- FeTiO3 (ilmenite, 298 K): formation enthalpy (experimental) -1239 kJ/mol
- WCl4 (298 K): formation enthalpy (experimental) -448 kJ/mol
- ZrO0.201 (298 K): formation enthalpy (experimental) -119.32 kJ/mol
- BiO (298 K): formation enthalpy (experimental) -208.6 kJ/mol
- MoH0.5 (298 K): formation enthalpy (experimental) 2.5 kJ/mol
- Cu(NO3)2 (298.15 K): formation enthalpy (experimental) -302 kJ/mol
- HgS (cinnabar, 298.15 K): formation enthalpy (experimental) -58.155 kJ/mol
- H2SeO4 (P212121, orthorhombic, 298.15 K): formation enthalpy (experimental) -538.1 kJ/mol